Reported measurements

Measurements on ZrTiO4 (Pbcn, ceramic, α-PbO2 type, at 8.3 GHz) yield a static permittivity of 42.4.
By experiment, one obtains for LiNbO3 (rhombohedral, 3m, clamped, in the basal plane) a static permittivity of 43.
Measurements on K0.5Na0.5NbO3 (ceramic, perovskite, 0.5 mol% Sr-doped, at 10 kHz) yield a static permittivity of 500.
Measurements on Pb0.924La0.076Zr0.7Ti0.3O3 (ceramic) yield a static permittivity of 4940.
Measurements on AlN (ceramic, at 1 kHz, 298 K) yield a static permittivity of 8.9.
By experiment, one obtains for Pb(Zn0.0667Nb0.1333Zr0.4Ti0.4)O3 (ceramic, perovskite) a static permittivity of 1553.
Measurements on Si (high-resistivity, 1000 ohm cm) yield a static permittivity of 11.9.
By experiment, one obtains for Pb(Zr0.376Ti0.424Zn0.0417Mn0.025Nb0.1333)O3 (ceramic, perovskite, tetragonal, at 1 kHz, 96% dense, sintered with Li-containing additive, 298 K) a static permittivity of 1230.
Measurements on S (mean value, 293 K) yield a static permittivity of 4.
Measurements on NaCl yield a static permittivity of 5.82.
Measurements on Sr(NO3)2 (at 0.2 MHz, 292 K) yield a static permittivity of 5.33.
Measurements on Sr0.7La0.3Al0.65Ta0.35O3 (cubic perovskite, at 10 kHz, 90 K) yield a static permittivity of 21.7.
Measurements on LiNbO3 (R3c, along c) yield a static permittivity of 29.
By experiment, one obtains for Ba3ZnNb2O9 (ceramic, perovskite, at 9.5 GHz, annealed in N2) a static permittivity of 41.
Measurements on K0.25Na0.75NbO3 (orthorhombic perovskite, pseudocubic direction, unpoled, along [100], 298 K) yield a static permittivity of 375.
Measurements on LiNbO3 (unclamped, along c) yield a static permittivity of 28.7.
Measurements on TlBr (cubic) yield a static permittivity of 30.6.
Measurements on PbTe (low frequency, 300 K) yield a static permittivity of 380.
By experiment, one obtains for CuCl a static permittivity of 10.
Measurements on Ba11Nb8TiO33 (ceramic, microwave frequency) yield a static permittivity of 43.5.
Measurements on Pb0.988(Ti0.48Zr0.52)0.976Nb0.024O3 (ceramic, poled, constant strain (clamped), along c) yield a static permittivity of 830.
By experiment, one obtains for Ba3ZnNb2O9 (ceramic, microwave frequency, annealed in N2) a static permittivity of 41.
By experiment, one obtains for RbBr (Fm-3m, NaCl structure, 500 Hz to 20 MHz, 300 K) a static permittivity of 4.87.
Measurements on AlN (constant stress, along c) yield a static permittivity of 9.3.
By experiment, one obtains for YCa4O(BO3)3 (along b, 298 K) a static permittivity of 12.
Measurements on (Ba0.84Ca0.16)(Ti0.9Zr0.1)O3 (at 1 kHz) yield a static permittivity of 4800.
By experiment, one obtains for Ba5.1Nd8.6Ti18O54 (ceramic, at microwave frequency, hot-pressed) a static permittivity of 99.
Measurements on AgInTe2 (E perpendicular to [111], 300 K) yield a static permittivity of 8.1.
By experiment, one obtains for Ba0.85Ca0.15Zr0.1Ti0.9O3 (ceramic, perovskite, doped with 0.5 wt.% Li) a static permittivity of 2365.
Measurements on PbI2 (at 0.5 to 1 MHz) yield a static permittivity of 20.8.
By experiment, one obtains for TiO2 (tetragonal, along c) a static permittivity of 173.
By experiment, one obtains for Na0.5Bi4.5Ti4O15 (at 1 kHz) a static permittivity of 153.